Reported measurements

- Na3Bi (P63/mmc, Na3As type): unit cell (experimental) a = 5.459 Å
- CrSb (NiAs type): unit cell (experimental) a = 4.118 Å, c = 5.471 Å
- (LaCo)0.05(NaNb)0.95O3 (powder): unit cell (experimental) a = 5.513 Å, b = 5.567 Å, c = 15.539 Å
- Rb2RhF6 (powder, hexagonal): unit cell (experimental) a = 5.9 Å, c = 4.8 Å
- Fe0.9S (pyrrhotite, hexagonal): unit cell (experimental) a = 3.45 Å, c = 5.75 Å
- Na2MgAlF7 (orthorhombic weberite): unit cell (experimental) a = 7.051 Å, b = 9.968 Å, c = 7.285 Å
- ZnS (P63mc, 4H): unit cell (experimental) a = 3.823 Å, c = 12.52 Å
- TlTmS2 (R-3m, alpha-NaFeO2 type): unit cell (experimental) a = 4.01 Å, c = 22.52 Å
- La0.7Sr0.3MnO3 (pseudocubic perovskite, pseudocubic cell, bulk): unit cell (experimental) a = 3.87 Å
- Mg1.2Fe1.7Nb0.1O4 (Fd-3m, ceramic, spinel, slowly cooled from 1200 C): unit cell (experimental) a = 8.378 Å
- CaHAsO4 (weilite): unit cell (experimental) a = 7.059 Å, b = 6.891 Å, c = 7.201 Å
- Ca(UO2)2(PO4)2(H2O)10 (I4/mmm, autunite): unit cell (experimental) a = 6.989 Å, c = 20.63 Å